compound	electron mobility (measured) [cm²/(V s)]
GaN (film, 6.3e+17 carriers per cm³, n-type, Si-doped, MOVPE epitaxial on sapphire (0001), Hall)	360
GaAs (typical bulk value, 298 K)	8500
InP (film, 4e+15 carriers per cm³, undoped, 3 um GSMBE layer, Hall, 77 K)	24000
SiC (P63mc, 6H, 600 K)	70